Measured properties

Researchers measured Er (P63/mmc, hcp) and found that its cohesive energy is 3.1 eV per atom.
When C (enthalpy of sublimation) is measured, the cohesive energy is 7.37 eV per atom.
When Si (sublimation energy) is measured, the cohesive energy is 4.63 eV per atom.
When Si (experimental reference value) is measured, the cohesive energy is 4.63 eV per atom.
When Cu is measured, the cohesive energy is 3.54 eV per atom.
When SnI4 is measured, the cohesive energy is 1.91 eV per atom.
Researchers measured KCl (Fm-3m, NaCl structure) and found that its cohesive energy is 3.35 eV per atom.
Researchers measured Si (0 K) and found that its cohesive energy is 4.64 eV per atom.
Researchers measured Sn (heat of sublimation at 298 K, 298 K) and found that its cohesive energy is 3.12 eV per atom.
Researchers measured Mg (heat of atomization) and found that its cohesive energy is 1.52 eV per atom.
Researchers measured Co (298 K) and found that its cohesive energy is 4.575 eV per atom.
Researchers measured I (tabulated as atomization energy of the element) and found that its cohesive energy is 1.11 eV per atom.
When Pt is measured, the cohesive energy is 5.84 eV per atom.
Researchers measured Mo (298 K) and found that its cohesive energy is 6.72 eV per atom.
When B (enthalpy of sublimation) is measured, the cohesive energy is 5.75 eV per atom.
Researchers measured Al (Fm-3m, fcc) and found that its cohesive energy is 3.34 eV per atom.